Zirconium pentatelluride is known to have a gap of around 0.07 eV. For ditellurium iodide, the gap is around 0.69 eV.